[measured] Ta4AlC3 (lattice part, 1300 K): thermal conductivity = 6 W/(m K)
[measured] Zr (673 K): thermal conductivity = 21.4 W/(m K)
[measured] Al (477.59 K): thermal conductivity = 249.26 W/(m K)
[measured] W2B5 (ceramic, pressed and sintered, 298 K): thermal conductivity = 32 W/(m K)
[measured] Na2SO4(H2O)10: thermal conductivity = 0.55 W/(m K)
[measured] TiC: thermal conductivity = 33.5 W/(m K)
[measured] YB4 (ceramic, sintered, 22-30% porous, corrected to zero porosity, 298 K): thermal conductivity = 29.16 W/(m K)
[measured] Pt (273 to 373 K): thermal conductivity = 71.18 W/(m K)
[measured] TaC0.97 (approximate value, 293 K): thermal conductivity = 19.9 W/(m K)
[measured] Fe (nominal value of certified reference material, 293 K): thermal conductivity = 78 W/(m K)
[measured] CaCO3 (R-3c, calcite, along c, 473 K): thermal conductivity = 2.55 W/(m K)
[measured] Al6Si2O13 (ceramic, mullite, corrected to zero porosity, 373 K): thermal conductivity = 6.112 W/(m K)
[measured] NaCl (at 0 or 20 C, 293 K): thermal conductivity = 7.1 W/(m K)
[measured] Ag: thermal conductivity = 422.8 W/(m K)
[measured] TaB2: thermal conductivity = 10.9 W/(m K)
[measured] Mg0.78Fe0.22SiO3 (polycrystal, bronzite, 298 K): thermal conductivity = 4.16 W/(m K)
[measured] MgAl2O4 (spinel, 298 K): thermal conductivity = 15 W/(m K)
[measured] AlN (P63mc, ceramic, wurtzite, translucent ceramic, approximate, 298 K): thermal conductivity = 140 W/(m K)
[measured] BN (ceramic, perpendicular to pressing direction, 2.08 g/cm3, contains 6% B2O3, 373 K): thermal conductivity = 44 W/(m K)
[measured] Si (Fd-3m, diamond cubic, 300 K): thermal conductivity = 130 W/(m K)
[measured] W (1300 K): thermal conductivity = 105 W/(m K)
[measured] Al6Si2O13 (ceramic, mullite, 1273 K): thermal conductivity = 3.3 W/(m K)
[measured] P (film, black phosphorus, multilayer, about 10 nm thick, approximate, along armchair, 298 K): thermal conductivity = 10 W/(m K)
[measured] Ni: thermal conductivity = 80 W/(m K)